CaSO4(H2O)0.5 (at 589 nm, monoclinic) | measured | refractive index 1.55
Al2O3 (R-3c, at 643.85 nm, sapphire, synthetic, in the basal plane, 297 K) | measured | refractive index 1.7655